{"formula": "CdTe (80 K)", "source": "measured", "thermal conductivity [W/(m K)]": 44}